formula & method & formation enthalpy [kcal/mol] \\
\hline
Ca2P2O7 (β, 298 K) & experiment & -798 \\
Li2MoO4 (298 K) & experiment & -363.36 \\